According to lab measurements, LiCaAlF6 (P-31c, colquiriite, along a) has a linear thermal expansion coefficient of 22 10⁻⁶/K. In the laboratory, Cd (P63/mmc, polycrystal, hcp, 298 K) shows a linear thermal expansion coefficient of 31 10⁻⁶/K. In the laboratory, Al2O3 (ceramic) shows a linear thermal expansion coefficient of 6.1 10⁻⁶/K. In the laboratory, KBr (293 K) shows a linear thermal expansion coefficient of 39 10⁻⁶/K.